Values from experiment

As measured, SnO2 (reduction enthalpy, relative to 1/2 O2 gas; first ionisation energy neglected, for O) is found to have a vacancy formation energy of 221 kJ/mol. As measured, Fe0.615Al0.385 (B2) is found to have a vacancy formation energy of 91 kJ/mol.